AlN (P63mc, film, wurtzite, compressively strained epilayer on c-plane sapphire; exciton peak plus 80 meV binding energy, photoluminescence, 10 K) | lab-measured | band gap 6.11 eV
CuBr | lab-measured | band gap 3.08 eV
NaSbSe2 (approximate, 298 K) | lab-measured | band gap 1.3 eV
PbBi2Nb1.9W0.1O9 (Aurivillius, n-type, W-doped) | lab-measured | band gap 2.75 eV
ZnS (bulk) | lab-measured | band gap 3.7 eV
InAs (intrinsic, 300 K) | lab-measured | band gap 0.36 eV
Si (0 K) | lab-measured | band gap 1.21 eV
FeSi2 (Cmce, film, β, from electrical measurements) | lab-measured | band gap 0.8 eV
Ag2CrO4 (approximate value) | lab-measured | band gap 1.8 eV
Ga0.44In0.56As (film, direct; epitaxial single crystal on (100) GaAs, n = 1e17-1e18 cm-3, electroreflectance, 300 K) | lab-measured | band gap 0.68 eV
KYbSiS4 (monoclinic) | lab-measured | band gap 2.34 eV
BiSBr | lab-measured | band gap 1.88 eV
CdTe (F-43m, sphalerite, direct, 298 K) | lab-measured | band gap 1.53 eV
SiC (P63mc, 6H, indirect, 298 K) | lab-measured | band gap 3.02 eV
Cu2O (approximate value) | lab-measured | band gap 2.0 eV
Si3N4 (amorphous, 298 K) | lab-measured | band gap 5.0 eV